Measured properties

Pb2O(CrO4) (at 589 nm, phoenicochroite, greatest principal value) by measurement -> refractive index 2.65
Zn2Pb4(SiO4)(Si2O7)(SO4) (P21, at 589 nm, queitite, middle principal value) by measurement -> refractive index 1.901
CaMgSi2O6 (at 589 nm, diopside, least principal value, 298 K) by measurement -> refractive index 1.675
Ar (solid, 20 K) by measurement -> refractive index 1.29
Ag3AsS3 (at 589 nm, proustite, in the basal plane) by measurement -> refractive index 3
PbCrO4 (at 589 nm, crocoite, anisotropic crystal) by measurement -> refractive index 2.36
Na3PO4(H2O)6 (at 589 nm, middle principal value) by measurement -> refractive index 1.473
ZnSe (at 5000 nm, CVD material) by measurement -> refractive index 2.429
CaMn(SiO3)2 (at 589 nm, middle principal value) by measurement -> refractive index 1.719
HMgPO4(H2O)7 (at 589 nm, middle principal value) by measurement -> refractive index 1.485
Mg2Si3O8(H2O)2 (at 589 nm, sepiolite, greatest principal value) by measurement -> refractive index 1.526
MnFe2(PO4)2(OH)2(H2O)4 (P21/c, at 589 nm, earlshannonite, middle principal value) by measurement -> refractive index 1.745
Ni2SiO4 (at 589 nm, orthorhombic, least principal value) by measurement -> refractive index 1.976
ZnAl2O4 (Fd-3m, at 589 nm, gahnite) by measurement -> refractive index 1.805
Ca4Al2Fe2O10 (at 589 nm, brownmillerite, least principal value) by measurement -> refractive index 1.96
Mn2(AsO4)(OH) (P21/c, at 589 nm, sarkinite, natural mineral, middle principal value) by measurement -> refractive index 1.807